Laboratory data

Zn4Si2O7(OH)2(H2O) (Imm2, hemimorphite) by measurement -> density 3.475 g/cm³
MgV3O8 (orthorhombic) by measurement -> density 3.39 g/cm³
LaB6 (Pm-3m, cubic, CsCl type) by measurement -> density 4.72 g/cm³
Li2Cr2O7(H2O)2 (303 K) by measurement -> density 2.34 g/cm³
Tl2Mn(SeO4)2(H2O)6 (293 K) by measurement -> density 3.833 g/cm³
ZnS (F-43m, sphalerite, specific gravity, orange gem material) by measurement -> density 4.09 g/cm³
SrTe by measurement -> density 4.83 g/cm³
B (Pn-3n, cubic, possibly impurity-stabilised phase) by measurement -> density 2.367 g/cm³
Li (6Li isotope) by measurement -> density 0.462 g/cm³
ZnS (F-43m, sphalerite, natural, 1.18 wt% Fe) by measurement -> density 4 g/cm³
Na3Sc(SO4)3(H2O)5 (P63, hexagonal, directly measured) by measurement -> density 2.12 g/cm³
Y1.34Gd0.6Eu0.06O3 (ceramic, cubic, Pr co-doped) by measurement -> density 5.92 g/cm³
HgO by measurement -> density 11.08 g/cm³
KCl (cubic, 298 K) by measurement -> density 1.98 g/cm³
Si (298 K) by measurement -> density 2.336 g/cm³
C (Fd-3m, diamond, approximate average for gem material, from specific gravity) by measurement -> density 3.52 g/cm³